Measured properties

[lab-measured] ZrO2 (ceramic, 1773 K): Young's modulus = 88.3 GPa
[lab-measured] Ti: Young's modulus = 108 GPa
[lab-measured] TiC (Fm-3m, NaCl type, density 4.85 g/cm3, 298 K): Young's modulus = 439.3 GPa
[lab-measured] BeO (whisker, along whisker axis): Young's modulus = 410 GPa
[lab-measured] Fe80P13C7 (amorphous): Young's modulus = 137.3 GPa
[lab-measured] Pd77.5Cu6Si16.5 (amorphous, annealed, still amorphous): Young's modulus = 94 GPa
[lab-measured] MgO (ceramic, theoretical density): Young's modulus = 300 GPa
[lab-measured] Mo (annealed): Young's modulus = 324 GPa
[lab-measured] Si3N4 (P31c, α, along 5° from c): Young's modulus = 419 GPa
[lab-measured] Au (fcc, average): Young's modulus = 80 GPa
[lab-measured] AlN (P63mc, wurtzite): Young's modulus = 334 GPa
[lab-measured] Ni40Cu5Ti16.5Zr28.5Al10 (amorphous): Young's modulus = 122 GPa
[lab-measured] Ni (unmagnetised, hard, approximate value, 293 K): Young's modulus = 219.2 GPa
[lab-measured] Cd (P63/mmc, hcp, 293 K): Young's modulus = 63 GPa
[lab-measured] Pb (approximate, sample dependent): Young's modulus = 16 GPa
[lab-measured] SiC (ceramic, hot-pressed, 1640 K): Young's modulus = 380 GPa